Th (fcc, theoretical density, 298 K) | lab-measured | density 11.68 g/cm³